When BiFeO3 (rhombohedrally distorted perovskite) is measured, the spontaneous polarisation is 100 μC/cm².
When NH4In(SO4)2(H2O)12 (125 K) is measured, the spontaneous polarisation is 1.2 μC/cm².
Researchers measured NH4V(SO4)2(H2O)12 (114 K) and found that its spontaneous polarisation is 1 μC/cm².
When BaTiO3 (orthorhombic perovskite) is measured, the spontaneous polarisation is 36 μC/cm².
When KH2PO4 (near the Curie point) is measured, the spontaneous polarisation is 5 μC/cm².
Researchers measured K3Li2Nb5O15 (298 K) and found that its spontaneous polarisation is 24 μC/cm².
When Pb3ZnNb2O9 (perovskite, may be a minimum value from hysteresis loops, 298 K) is measured, the spontaneous polarisation is 24 μC/cm².
When PbTiO3 (tetragonal, along c) is measured, the spontaneous polarisation is 81 μC/cm².
Researchers measured LiTaO3 (R3c, near-stoichiometric composition, along c) and found that its spontaneous polarisation is 55 μC/cm².
When Na0.5K0.5NbO3 (ceramic, hot pressed or air fired, 298 K) is measured, the spontaneous polarisation is 30 μC/cm².
When Ca3Co1.04Mn0.96O6 (maximum at low temperature, below magnetic transition at 16.5 K, along c) is measured, the spontaneous polarisation is 0.009 μC/cm².
When LiH3(SeO3)2 (along [401]) is measured, the spontaneous polarisation is 15 μC/cm².
Researchers measured Zn0.9Li0.1O (ceramic, wurtzite, partly oriented ceramic, sample-dependent, not corrected for orientation, 10 Hz, 298 K) and found that its spontaneous polarisation is 0.59 μC/cm².
When LiNbO3 (approximate, 298 K) is measured, the spontaneous polarisation is 70 μC/cm².
Researchers measured PbZn0.3033Nb0.6067Ti0.09O3 (tetragonal perovskite, 403 K) and found that its spontaneous polarisation is 30 μC/cm².
When HoMnO3 is measured, the spontaneous polarisation is 5.6 μC/cm².
When KH2AsO4 (along c, 78 K) is measured, the spontaneous polarisation is 5 μC/cm².
Researchers measured CuInP2S6 (Cc, ferrielectric Cc, along normal to layers) and found that its spontaneous polarisation is 2.55 μC/cm².
When K0.5Na0.5NbO3 (film, at 80 kV/cm, [100]-axis oriented PLD film, along [100]) is measured, the spontaneous polarisation is 17.5 μC/cm².
Researchers measured BiFeO3 (approximate value) and found that its spontaneous polarisation is 100 μC/cm².
Researchers measured BiFeO3 (approximate) and found that its spontaneous polarisation is 100 μC/cm².
Researchers measured BiFeO3 (film, remanent, (001)-oriented epitaxial film, approximate, along [001], 298 K) and found that its spontaneous polarisation is 55 μC/cm².
Researchers measured BaTiO3 (tetragonal perovskite, just below cubic-tetragonal transition) and found that its spontaneous polarisation is 18 μC/cm².
Researchers measured Mg3B7O13Cl (boracite, 298 K) and found that its spontaneous polarisation is 0.05 μC/cm².